Reported measurements

- As2O5 (polycrystal, 296.2 K): heat capacity (experimental) 116 J/(mol K)
- CuBr (298 K): heat capacity (experimental) 55 J/(mol K)
- K: heat capacity (experimental) 28 J/(mol K)
- PbTiO3 (298 K): heat capacity (experimental) 104 J/(mol K)
- Pb5Ge3O11 (298 K): heat capacity (experimental) 467 J/(mol K)
- Cd (mean over range, 273 to 373 K): heat capacity (experimental) 26 J/(mol K)
- KAl2(AlSi3O10)(OH)2 (muscovite, 298.15 K): heat capacity (experimental) 326 J/(mol K)
- Na (293 K): heat capacity (experimental) 29 J/(mol K)